Measured properties

[experimental] Si (atomisation enthalpy at 298 K from standard-state element, 298 K): cohesive energy = 450 kJ/mol